Experimental results

- Si3N4 (ceramic, hot pressed): linear thermal expansion coefficient (experimental) 3.4 10⁻⁶/K
- TaN (along c, 93 to 300 K): linear thermal expansion coefficient (experimental) 3.05 10⁻⁶/K
- Al2O3 (ceramic, 99% alumina substrate, 298 to 673 K): linear thermal expansion coefficient (experimental) 6.5 10⁻⁶/K
- Lu2(WO4)3 (orthorhombic, along c, 473 to 1073 K): linear thermal expansion coefficient (experimental) -5.74 10⁻⁶/K
- Si (diamond, 298 K): linear thermal expansion coefficient (experimental) 2.6 10⁻⁶/K
- Ir0.7504Os0.1264Pt0.1232 (well-annealed alloy, provisional value, 800 K): linear thermal expansion coefficient (experimental) 7.3 10⁻⁶/K
- Al2O3 (ceramic, 99% alumina ceramic, 298 to 1773 K): linear thermal expansion coefficient (experimental) 9 10⁻⁶/K
- C (diamond, 303 K): linear thermal expansion coefficient (experimental) 0.997 10⁻⁶/K
- Al2O3 (R-3c, ceramic, corundum, sintered corundum, 293 to 673 K): linear thermal expansion coefficient (experimental) 6.8 10⁻⁶/K
- B2O3 (amorphous, glass with 0.01 mol% Na2O, 293 to 423 K): linear thermal expansion coefficient (experimental) 14.9 10⁻⁶/K
- Te (in the basal plane, 293 K): linear thermal expansion coefficient (experimental) 27.2 10⁻⁶/K
- KGd(WO4)2 (monoclinic, along [001]): linear thermal expansion coefficient (experimental) 8.5 10⁻⁶/K
- Mg (polycrystal, extruded, 99.9% purity): linear thermal expansion coefficient (experimental) 28.7 10⁻⁶/K
- AgI (P63mc, iodargyrite, in the basal plane, 298 K): linear thermal expansion coefficient (experimental) 0.37 10⁻⁶/K
- NaClO3 (303 K): linear thermal expansion coefficient (experimental) 41.3 10⁻⁶/K
- BN (approximate value, along c): linear thermal expansion coefficient (experimental) 40 10⁻⁶/K
- CuGaTe2 (I-42d, chalcopyrite, 300 K): linear thermal expansion coefficient (experimental) 6.9 10⁻⁶/K
- SiO2 (α-quartz, along a): linear thermal expansion coefficient (experimental) 14.3 10⁻⁶/K
- Pu (γ, 473 to 583 K): linear thermal expansion coefficient (experimental) 37 10⁻⁶/K
- Ti2CS (Ti4C2S2 type, along a, 298 to 1222 K): linear thermal expansion coefficient (experimental) 8.55 10⁻⁶/K
- SiC (F-43m, 3C): linear thermal expansion coefficient (experimental) 3 10⁻⁶/K
- SiO2 (amorphous, 20 K): linear thermal expansion coefficient (experimental) -0.58 10⁻⁶/K
- BeO (ceramic): linear thermal expansion coefficient (experimental) 5.76 10⁻⁶/K
- TiO2 (P42/mnm, rutile, along c, 313 K): linear thermal expansion coefficient (experimental) 9.19 10⁻⁶/K